Values from experiment

formula & method & unit cell \\
\hline
EuAg (FeB type) & experiment & a = 8.04 Å, b = 4.76 Å, c = 6.26 Å \\
Cu2SnS3 (mohite, triclinic cell) & experiment & a = 6.64 Å, b = 11.51 Å, c = 19.93 Å \\
FeSe (P63/mmc, NiAs type) & experiment & a = 3.64 Å, c = 5.96 Å \\
Zr108N98F138 (multiple-vernier structure, n = 27, p = 5) & experiment & a = 5.19 Å, b = 145.1 Å, c = 5.37 Å \\